Experimental results

According to lab measurements, NaAlSi2O6 (jadeite, 298 K) has an elastic constant C25 of 14 GPa.
In the laboratory, BiB3O6 (α, 298 K) shows an elastic constant C25 of 4 GPa.
In the laboratory, SiO2 (coesite, 298 K) shows an elastic constant C25 of 2.6 GPa.